Measured properties

compound, source, ferroelectric Curie temperature [°C]
Sr2Bi4Ti5O18, experimental, 285
LiNbO3 (approximate value), experimental, 1200
RbHSO4, experimental, -15
"Bi0.36Pb0.64Sc0.36Ti0.64O3 (ceramic, perovskite, 2.00 mol% Fe-doped)", experimental, 451
"KNbO3 (tetragonal, tetragonal to cubic transition)", experimental, 434
"BaTiO3 (perovskite, approximate, cubic to tetragonal on cooling)", experimental, 115
K0.25Na0.75NbO3 (tetragonal to cubic transition), experimental, 396
"PbNb2O6 (ceramic, orthorhombic, quenched, about 80% dense, on heating)", experimental, 573
PbBi2Nb2O9, experimental, 548
"Pb0.965Sr0.035(Sc0.5Nb0.5)0.08(Mg0.3333Nb0.6667)0.16(Ni0.3333Nb0.6667)0.26Zr0.135Ti0.365O3 (ceramic, perovskite)", experimental, 135
GeTe (approximate; polar distorted form to NaCl structure), experimental, 400
"Ba0.95Ca0.05Ti0.95Zr0.05O3 (ceramic, perovskite)", experimental, 110
Bi2WO6 (Aurivillius), experimental, 950
SrBi8Ti7O27, experimental, 600
"Ba0.5Sr0.5TiO3 (film, perovskite, PLD film on Pt/Si)", experimental, -79
(NH4)In(SO4)2(H2O)12, experimental, -146